By experiment, one obtains for Ni (extrapolated to 0 K, 0 K) a bulk modulus of 188 GPa.

Measurements on CaCO3 (calcite, adiabatic, Voigt-Reuss-Hill average, 298 K) yield a bulk modulus of 73.3 GPa.